Laboratory data

Au (near the melting point) by measurement -> mean surface energy 1.4 J/m²
Al by measurement -> mean surface energy 1.1 J/m²